formula	Debye temperature (experimental) [K]
LaF3 (hexagonal)	392
Al (limit as T approaches 0 K)	428
Ba8Cu6Si40 (clathrate type-I, resistivity)	300
La2S3 (β (tetragonal), from heat capacity at 70 K; under 2% α-phase impurity, calorimetric, 70 K)	320
NaCl (low-temperature limit, calorimetric)	321
Mo (bcc)	425
Zr (from low-temperature specific heat, high-purity sample, calorimetric)	291
NbNi2Al (Heusler)	280
ZnTe (cubic)	204.5
Li (from Cv at this temperature, calorimetric, 200 K)	433
Tm (hexagonal, low-temperature value)	200
Ti (fit at T near theta/2, calorimetric)	355
Ni (fcc, at T near the Debye temperature, diffraction)	420
YBa2Cu3O6.5 (tetragonal, calorimetric)	350
Cu (zero-temperature limit, elastic)	345.3
Mo (low temperature limit)	450
ZnO (P63mc, wurtzite, 300 K)	400
Si (Fd-3m, diamond)	690
Be (Debye fit near T = 0.3 theta, calorimetric)	940
Sr (fcc)	150
Cd (average value)	165
Ir (high-temperature value, from half the Debye temperature up to it, calorimetric)	285
Pu (Fm-3m, powder, δ, diffraction)	80
RbMnF3 (elastic, 300 K)	375